Q: What Schottky barrier for electrons has been measured for MoS2 (with Ti)?
A: 50 meV.

Q: What Schottky barrier for electrons has been measured for MoS2 (few-layer, n-type, at flatband voltage, approximate, with Pt)?
A: 230 meV.